Na0.55Mn2O4(H2O)1.5 (C2/m, powder, birnessite, 2p3/2, for Mn, 298 K) | experimental | core-level binding energy 642.3 eV
Ta (3d3/2, for Ta) | experimental | core-level binding energy 1790 eV
CuO (film, 2p3/2, formed on photocorroded Cu2O film, for Cu) | experimental | core-level binding energy 934.4 eV
In2O3 (film, 1s, for O) | experimental | core-level binding energy 529.38 eV
MoS2 (monolayer, 2s, for S) | experimental | core-level binding energy 227.2 eV
Gd (4s, for Gd) | experimental | core-level binding energy 378.6 eV
SnO2 (3d, for Sn) | experimental | core-level binding energy 486.6 eV
LiF (F 1s, in surface layer on cycled graphite electrode, for F) | experimental | core-level binding energy 685 eV